As measured, Si is found to have a zone-centre LO phonon of 64.35 meV.
As measured, Ge (n-type and p-type, same value) is found to have a zone-centre LO phonon of 38 meV.
As measured, PbSe (4.2 K) is found to have a zone-centre LO phonon of 16.5 meV.
As measured, SiC (F-43m, β, 300 K) is found to have a zone-centre LO phonon of 120.5 meV.
As measured, LiH (approximate, from replica spacing, 2 K) is found to have a zone-centre LO phonon of 140 meV.
GaP (O-doped, low temperature) was studied experimentally, and its zone-centre LO phonon equals 49.8 meV.
Ga0.27In0.73P0.40As0.60 (F-43m, zincblende, LO2 mode of alloy) was studied experimentally, and its zone-centre LO phonon equals 32 meV.
InSb (4 K) was studied experimentally, and its zone-centre LO phonon equals 24.4 meV.
As measured, ZnO (Li-diffused, 4.2 K) is found to have a zone-centre LO phonon of 72 meV.
Ga0.47In0.53As (F-43m, zincblende) was studied experimentally, and its zone-centre LO phonon equals 33 meV.
InP (300 K) was studied experimentally, and its zone-centre LO phonon equals 43 meV.
AlSb was studied experimentally, and its zone-centre LO phonon equals 41.1 meV.